Task: give the experimental result for Tb0.6Dy0.4 (P63/mmc, hcp, under 4.4 MPa axial compressive stress, along b, 77 K).
Answer: saturation magnetostriction 6300 10⁻⁶

Q: What saturation magnetostriction has been measured for CoFe2O4 (inverse spinel, along [100])?
A: -250 10⁻⁶.

Q: What saturation magnetostriction has been measured for Gd3Fe5O12 (Ia-3d, garnet, along [111], 196 K)?
A: -4.5 10⁻⁶.

Q: What saturation magnetostriction has been measured for Yb3Fe5O12 (Ia-3d, garnet, along [111], 196 K)?
A: -7.1 10⁻⁶.

Q: What saturation magnetostriction has been measured for Fe83Ga17 (polycrystal, textured directionally solidified rod, along rod axis, no prestress)?
A: 269 10⁻⁶.

Task: give the experimental result for (MnO)27(MgO)30(Fe2O3)43 (nominal oxide composition, along [111], 300 K).
Answer: saturation magnetostriction -13.5 10⁻⁶

Q: What saturation magnetostriction has been measured for Ni94.7Co0.4Sn4.9 (polycrystal, 290 K)?
A: -15.5 10⁻⁶.

Task: give the experimental result for Fe76Al24.
Answer: saturation magnetostriction 40 10⁻⁶

Q: What saturation magnetostriction has been measured for Fe77Al2.14Ga0.84P8.4C5B4Si2.6 (amorphous)?
A: 38 10⁻⁶.

Task: give the experimental result for Gd (hexagonal single-crystal coefficient lambda(gamma,2), 0 K value, in the basal plane, 0 K).
Answer: saturation magnetostriction 110 10⁻⁶

Task: give the experimental result for Eu3Fe5O12 (Ia-3d, garnet, along [111], 196 K).
Answer: saturation magnetostriction 5.3 10⁻⁶

Task: give the experimental result for Er3Fe5O12 (Ia-3d, garnet, along [100], 78 K).
Answer: saturation magnetostriction 10.7 10⁻⁶

Task: give the experimental result for NiFe2O4 (Fd-3m, inverse spinel, along [111], 298 K).
Answer: saturation magnetostriction -21 10⁻⁶

Task: give the experimental result for Ni (99% Ni).
Answer: saturation magnetostriction -37 10⁻⁶

Q: What saturation magnetostriction has been measured for Ni3Mn (ordered, along [100], 80 K)?
A: -13.5 10⁻⁶.

Q: What saturation magnetostriction has been measured for Fe0.45Ni0.55 (fcc, 56 wt% Ni, along [100])?
A: 25 10⁻⁶.

Task: give the experimental result for Ti0.10Fe2.90O4 (along [111], 293 K).
Answer: saturation magnetostriction 96 10⁻⁶

Task: give the experimental result for FeCo (bcc, along [111], 298 K).
Answer: saturation magnetostriction 30 10⁻⁶

Task: give the experimental result for Fe0.81Ga0.19 (polycrystal, A2, directionally grown rod, 10 mm/h, along rod axis, strong <001> texture, 46.3 MPa compressive prestress).
Answer: saturation magnetostriction 288 10⁻⁶

Task: give the experimental result for Fe (along [100], 77 K).
Answer: saturation magnetostriction 23 10⁻⁶

Q: What saturation magnetostriction has been measured for Tb (hcp, approximate, field along b above 6 kOe, along a, 79.6 K)?
A: -3000 10⁻⁶.

Task: give the experimental result for Fe72Cr10Si8B10 (amorphous, melt-quenched ribbon, 298 K).
Answer: saturation magnetostriction 6.2 10⁻⁶

Task: give the experimental result for Tb0.5Dy0.5 (P63/mmc, hcp, under 4.89 MPa axial stress, along b, 77 K).
Answer: saturation magnetostriction 5300 10⁻⁶

Task: give the experimental result for Li0.5Fe2.5O4 (spinel, 298 K).
Answer: saturation magnetostriction -8 10⁻⁶

Q: What saturation magnetostriction has been measured for Fe77B15Si8 (amorphous, film, as-deposited, rf sputtered on glass)?
A: 41.3 10⁻⁶.

Task: give the experimental result for NiO (Fm-3m, NaCl type, along [100]).
Answer: saturation magnetostriction -140 10⁻⁶

Task: give the experimental result for Ni3Fe (atomically ordered, along [111], 298 K).
Answer: saturation magnetostriction 12 10⁻⁶

Q: What saturation magnetostriction has been measured for TbZn (Pm-3m, polycrystal, CsCl type, 77 K)?
A: 2000 10⁻⁶.

Task: give the experimental result for Co0.23Fe0.77 (approximate composition, typical value, along [100]).
Answer: saturation magnetostriction 90 10⁻⁶

Task: give the experimental result for Sm3Fe5O12 (garnet, along [111], 298 K).
Answer: saturation magnetostriction -8.5 10⁻⁶

Task: give the experimental result for Fe3Al.
Answer: saturation magnetostriction 37 10⁻⁶

Task: give the experimental result for Y3Fe4.25Al0.75O12 (along [100], 77 K).
Answer: saturation magnetostriction -2.2 10⁻⁶